compound	refractive index (experimental)
LiNbO3 (film, at 632.8 nm, film on sapphire grown at 640 C, RBS thickness, along c)	2.3
BaAl2(OH)4(CO3)2(H2O)3 (at 589 nm, greatest principal value)	1.6